| compound | Vickers hardness [kgf/mm²], experimental |
|---|---|
| B (β-B) | 2055 |
| Ti30Zr30Nb30Ta10 (polycrystal, deformed, annealed 2 h at 1000 C) | 273 |
| Zr0.8Dy0.2O1.9 (Fm-3m, polycrystal, cubic fluorite, arc-melted, 50 g load, nominal composition) | 1400 |
| Cu | 35 |